Values from experiment

## Ca2FeAl2O(Si2O7)(SiO4)(OH) (epidote, one value given for clinozoisite-epidote series)
Lab-measured results
monoclinic angle β: 115.4 °

## K2(VO2)(PO4)
Lab-measured results
monoclinic angle β: 111.02 °

## Gd2(OH)4SO4(H2O)2 (powder)
Lab-measured results
monoclinic angle β: 90.064 °

## CuNH4(PO3)3
Lab-measured results
monoclinic angle β: 97.16 °

## WO3 (γ, monoclinic, distorted ReO3 type, 298 K)
Lab-measured results
monoclinic angle β: 90.88 °

## CaAl2Si7O18(H2O)6 (heulandite)
Lab-measured results
monoclinic angle β: 116.3 °

## NaAl3(PO4)2(OH)4 (brazilianite)
Lab-measured results
monoclinic angle β: 97.3 °

## Ca4MnFe4(PO4)6(OH)4(H2O)12 (zodacite)
Lab-measured results
monoclinic angle β: 91.14 °

## Ba(N3)2 (monoclinic, 298 K)
Lab-measured results
monoclinic angle β: 99.67 °

## Na2FeMgAl(PO4)3 (qingheiite-(Fe2+), monoclinic, natural mineral, ideal formula)
Lab-measured results
monoclinic angle β: 114.43 °

## Gd2Co3Ge5 (Lu2Co3Si5 type)
Lab-measured results
monoclinic angle β: 91.65 °

## PbGeS3 (monoclinic)
Lab-measured results
monoclinic angle β: 105 °